## PuBe13 (Fm-3c, NaZn13 type, X-ray density)
Measured results
density: 4.3 g/cm³

## Be (polycrystal, hot pressed, 298 K)
Measured results
density: 1.9 g/cm³